Values from experiment

## Ge
Lab-measured results
elastic constant C11: 131.12 GPa

## MnF2 (200 K)
Lab-measured results
elastic constant C11: 105 GPa

## YLiF4
Lab-measured results
elastic constant C11: 121 GPa

## Fe0.94Si0.06 (cubic, 298 K)
Lab-measured results
elastic constant C11: 221 GPa